Measured properties

[experimental] Mo (film, stressed film sputtered at 0.70 Pa, from out-of-plane (110) spacing): unit cell = a = 3.153 Å